Laboratory data

Measurements on TiB2 (ceramic, hot hardness, 573 K) yield a not stated hardness of 12.8 GPa.